Measured properties

SmVO3 (orthorhombic) | lab-measured | unit cell a = 5.371 Å, b = 5.625 Å, c = 7.693 Å
PH4I (tetragonal) | lab-measured | unit cell a = 6.353 Å, c = 4.629 Å
Pb(UO2)4O2(PO4)2(H2O)9 (renardite) | lab-measured | unit cell a = 15.9 Å, b = 17.6 Å, c = 13.8 Å
PuAl2 (Fd-3m, MgCu2 type) | lab-measured | unit cell a = 7.84 Å
GdNiO3 (orthorhombic) | lab-measured | unit cell a = 5.258 Å, b = 5.492 Å, c = 7.506 Å
H2O (ice V, data reduced to 1 atm, 110 K) | lab-measured | unit cell a = 9.22 Å, b = 7.54 Å, c = 10.35 Å
Ni1.86Ge (P63/mmc, NiAs type) | lab-measured | unit cell a = 3.954 Å, c = 5.045 Å
Y2O2SO4 (powder, orthorhombic) | lab-measured | unit cell a = 4.148 Å, b = 4.012 Å, c = 12.68 Å
YbPtSn (P-62m, Fe2P type) | lab-measured | unit cell a = 7.349 Å, c = 3.933 Å
GdAsSe (orthorhombic, distorted PbFCl type) | lab-measured | unit cell a = 3.99 Å, b = 3.95 Å, c = 8.77 Å
(NH4)2ReF6 (hexagonal) | lab-measured | unit cell a = 6.06 Å, c = 4.77 Å
UO3 (γ, monoclinic) | lab-measured | unit cell a = 6.89 Å, b = 6.89 Å, c = 19.94 Å
UAs2 (P4/nmm, Fe2As type) | lab-measured | unit cell a = 3.95 Å, c = 8.12 Å
NbC (cubic) | lab-measured | unit cell a = 4.471 Å
PbAgSb3S6 (andorite) | lab-measured | unit cell a = 13.03 Å, b = 19.15 Å
HgSm (Pm-3m, CsCl type, 298 K) | lab-measured | unit cell a = 3.744 Å
KCl (fcc, 298 K) | lab-measured | unit cell a = 6.293 Å
Pb4(S2O3)O2(OH)2 (sidpietersite, triclinic) | lab-measured | unit cell b = 6.496 Å
Na0.58Mn2O4(H2O)1.5 (birnessite) | lab-measured | unit cell a = 5.174 Å, b = 2.85 Å, c = 7.336 Å
Fe2SiO4 (olivine, 298 K) | lab-measured | unit cell a = 4.817 Å, b = 10.477 Å, c = 6.105 Å
SbSeBr (298 K) | lab-measured | unit cell a = 8.3 Å, b = 10.2 Å, c = 3.95 Å
Fe (Im-3m, δ (bcc), high-temperature phase, stable above 1392 °C) | lab-measured | unit cell a = 2.932 Å
KBF3(CN) (orthorhombic) | lab-measured | unit cell a = 13.349 Å, b = 6.524 Å, c = 10.008 Å
K3Cu3FeO2(SO4)4 (klyuchevskite) | lab-measured | unit cell a = 18.41 Å, b = 4.94 Å, c = 18.64 Å